Researchers measured K2CrO4 (tarapacaite) and found that its density is 2.74 g/cm³.

When NaCaNb2O6F (Fd-3m, pyrochlore) is measured, the density is 4.29 g/cm³.

Researchers measured YBa2Cu3O7 (theoretical (fully dense) density) and found that its density is 6.38 g/cm³.

When H2O (P41212, ice III, metastable at atmospheric pressure, 110 K) is measured, the density is 1.15 g/cm³.

Researchers measured Al2.25Si0.75O4.875 (Pbam, mullite (3:2), 293 K) and found that its density is 3.16 g/cm³.

Researchers measured FeSbS (gudmundite, monoclinic, 298 K) and found that its density is 6.978 g/cm³.

When CaCO3 (trigonal (marble)) is measured, the density is 2.71 g/cm³.

Researchers measured Fe5Si3 and found that its density is 6.474 g/cm³.

When CuS (P63/mmc, covellite) is measured, the density is 4.671 g/cm³.

When W18O49 (γ, theoretical (fully dense) density) is measured, the density is 7.78 g/cm³.

When GeI4 is measured, the density is 4.4 g/cm³.

Researchers measured NaAl3Si3O10(OH)2 (paragonite) and found that its density is 2.78 g/cm³.